Values from experiment

Experiments find that CsBr has a melting point of 640 °C.
Experiments find that HSO3Cl has a melting point of -80 °C.
Experiment gives CdBr2 (P-3m1, CdI2 type) a melting point of 570 °C.
Experiments find that Pb4B2O7 has a melting point of 565 °C.
Experiments find that Y3Al5O12 (garnet, about 1% Nd-doped) has a melting point of 1970 °C.
Experiments find that CdTe (zincblende) has a melting point of 1100 °C.
Experiment gives Pd2Si (approximate) a melting point of 1400 °C.
Experiments find that Cd3Ga2S6 (congruent) has a melting point of 960 °C.
Experiment gives MnS a melting point of 1620 °C.
Experiments find that Li (bcc) has a melting point of 180.54 °C.
Experiment gives Na2HPO4(H2O)7 (incongruent) a melting point of 48 °C.
Experiments find that N2H5I has a melting point of 125 °C.
Experiments find that MgCl2 (chloromagnesite) has a melting point of 714 °C.
Experiment gives ScC (cubic) a melting point of 1800 °C.
Experiment gives Cd2GeO4 a melting point of 1240 °C.
Experiment gives Rb2Cr2O7 a melting point of 400 °C.
Experiment gives Na2TiO3 a melting point of 1030 °C.
Experiment gives Xe(TeF5O)2 a melting point of 40.5 °C.
Experiments find that HfO2 has a melting point of 2714 °C.
Experiment gives Ca2Mg0.72Al0.56Si1.72O7 (melilite, minimum of solid solution series) a melting point of 1385 °C.
Experiment gives XeF2WF6 a melting point of 125 °C.
Experiment gives ZnSb a melting point of 548 °C.
Experiments find that Y2(MoO4)3 (tetragonal) has a melting point of 1347 °C.
Experiments find that KSbP2Se6 has a melting point of 479 °C.
Experiments find that In2O3 (cubic) has a melting point of 1912 °C.
Experiment gives Ag6SnS4Br2 (orthorhombic, incongruent) a melting point of 439 °C.
Experiments find that LiOH (SnO type) has a melting point of 462 °C.
Experiments find that MnBr2(H2O)4 (melt decomposes) has a melting point of 64.3 °C.
Experiments find that TaN has a melting point of 3200 °C.
Experiments find that Na2CO3(H2O)10 (loses water at 33.5 C) has a melting point of 34 °C.
Experiment gives Tc a melting point of 2180 °C.
Experiment gives SiO a melting point of 1750 °C.